Researchers measured Al and found that its shear modulus is 26.4 GPa.

Researchers measured Th (fcc, 298 K) and found that its shear modulus is 28.3 GPa.